Measurements on Se (P3121, γ, A8, 298 K) yield a unit cell of a = 4.366 Å, c = 4.954 Å.
By experiment, one obtains for Ni53Mn23.5Ga23.5 (polycrystal, 7M modulated martensite) a unit cell of a = 6.08 Å, b = 5.78 Å, c = 5.53 Å.